Measured properties

According to lab measurements, ZrO2 (P21/c, at 550 nm, baddeleyite, mean refractive index) has a refractive index of 2.2.

According to lab measurements, PbI2 (at 589 nm, in the basal plane) has a refractive index of 2.8.

According to lab measurements, BeAlSiO4(OH) (at 589 nm, euclase, mean of principal indices) has a refractive index of 1.7.

In the laboratory, CaI2 (at 410 nm) shows a refractive index of 1.8.

According to lab measurements, Ge (at 633 nm) has a refractive index of 5.5.

According to lab measurements, Ca(GaO2)2 (at 589 nm, greatest principal value) has a refractive index of 1.8.

According to lab measurements, ZrO2 (film, visible range, approximate) has a refractive index of 2.

In the laboratory, MnFe2(PO4)2(OH)2(H2O)8 (at 589 nm, pseudolaueite, greatest principal value) shows a refractive index of 1.7.

According to lab measurements, Fe3(AsO4)2(H2O)8 (C2/m, at 589 nm, parasymplesite, middle principal value) has a refractive index of 1.7.

According to lab measurements, K4Ce(SO4)4(H2O)3 (at 589 nm, greatest principal value) has a refractive index of 1.6.

In the laboratory, Nd0.05Y0.95Al3(BO3)4 (at 355 nm, in the basal plane) shows a refractive index of 1.8.

In the laboratory, CsClO4 (Pnma, at 589 nm, H0_2, least principal value) shows a refractive index of 1.5.

In the laboratory, As10Ge30S60 (amorphous, film, at 632.8 nm, after light exposure, film under 100 nm thick) shows a refractive index of 2.3.

In the laboratory, CaMgSi2O6 (at 589 nm, diopside, greatest principal value) shows a refractive index of 1.7.

According to lab measurements, B4C (at 589 nm, trigonal) has a refractive index of 3.2.

In the laboratory, ZnS (polycrystal, at 500 nm) shows a refractive index of 2.4.

In the laboratory, Sc2Si2O7 (at 589 nm, thortveitite, greatest principal value) shows a refractive index of 1.8.

According to lab measurements, Y3Al5O12 (Yb-doped laser crystal) has a refractive index of 1.8.

In the laboratory, USiO4 (I41/amd, at 589 nm, coffinite, average index, synthetic) shows a refractive index of 1.8.

In the laboratory, LiNbO3 (at 633 nm, zero field) shows a refractive index of 2.3.

In the laboratory, Ba(PO3)2 (amorphous, at 589.3 nm, melt-quenched glass, nominal batch composition) shows a refractive index of 1.6.

According to lab measurements, SrTiO3 (at 404.657 nm, cubic) has a refractive index of 2.6.

In the laboratory, NaAlSiO4 (at 589 nm, nepheline, in the basal plane, 298 K) shows a refractive index of 1.5.

According to lab measurements, Nb0.67Ti0.33 (at 2000 nm, non-annealed) has a refractive index of 4.2.